When BaO (Fm-3m, rock salt, Hill average of single-crystal elastic constants, elastic, 298 K) is measured, the Debye temperature is 290.9 K. When Tm (calorimetric, 298 K) is measured, the Debye temperature is 167 K. When Ba8Cu4Ga4Si38 (clathrate type-I, resistivity) is measured, the Debye temperature is 300 K. When NaCl (Debye fit near T/theta = 0.3, calorimetric) is measured, the Debye temperature is 280 K. Researchers measured Ag (calorimetric) and found that its Debye temperature is 226.2 K. When Mo (Debye fit near T/theta = 0.3, calorimetric) is measured, the Debye temperature is 375 K. Researchers measured Rh (fcc, calorimetric, 0 K) and found that its Debye temperature is 480 K. When Co (from about half the Debye temperature up to it, calorimetric) is measured, the Debye temperature is 380 K. Researchers measured Ni (chosen to fit specific heat at 100-300 K, calorimetric, 100 to 300 K) and found that its Debye temperature is 375 K. Researchers measured NaCl (Fm-3m, rocksalt, zero-temperature value from experimental elastic constants, elastic) and found that its Debye temperature is 322 K. When Ta (low temperature, calorimetric) is measured, the Debye temperature is 230 K. Researchers measured Ge (approximate value) and found that its Debye temperature is 360 K. Researchers measured Mo0.59C0.41 (Fm-3m, α, B1 (NaCl type), counted per Mo atom only; nominal composition; small amount of η phase, calorimetric) and found that its Debye temperature is 610 K. Researchers measured Zn2SiO4 (willemite, effective value from heat capacity at room temperature, calorimetric, 298 K) and found that its Debye temperature is 815 K. When La (β, value at 0 K, calorimetric) is measured, the Debye temperature is 140 K. When Au (fitted to entropy at T, calorimetric, 200 K) is measured, the Debye temperature is 171 K.